Measured properties

| compound | elastic constant C11 [GPa], experimental |
|---|---|
| TiN (film, single-crystal film on MgO(001), from inversion of SAW dispersion) | 625 |
| GaS | 157 |